Experimental results

[lab-measured] AlN (ceramic, porosity below 0.3%, 300 K): density = 3250 kg/m³
[lab-measured] Co: density = 8760 kg/m³
[lab-measured] Ce (β, 298 K): density = 6750 kg/m³
[lab-measured] UO2: density = 11000 kg/m³
[lab-measured] Nb (293 K): density = 8570 kg/m³
[lab-measured] Cu (solid at melting point, 1357 K): density = 8340 kg/m³
[lab-measured] Au (cast, approximate, 293 K): density = 19300 kg/m³
[lab-measured] Mo (2000 K): density = 9900 kg/m³
[lab-measured] Fe (293 K): density = 7860 kg/m³
[lab-measured] Fe3Al (Fm-3m, DO3, nominal Fe3Al, alloy listed with about 2.5 wt% Cr and 1 wt% Nb): density = 6720 kg/m³
[lab-measured] Mg1.8Fe0.2SiO4 (Fd-3m, ringwoodite, anhydrous, Fe fraction approximately 0.10, 300 K): density = 3700 kg/m³
[lab-measured] SrCrO4 (monoclinic, 288 K): density = 3900 kg/m³
[lab-measured] W (293 K): density = 19400 kg/m³
[lab-measured] Pt0.949Ir0.051 (annealed, composition converted from wt%, 273.15 K): density = 21500 kg/m³
[lab-measured] XeF2 (solid, 298 K): density = 4300 kg/m³
[lab-measured] SiO2 (amorphous, 298 K): density = 2200 kg/m³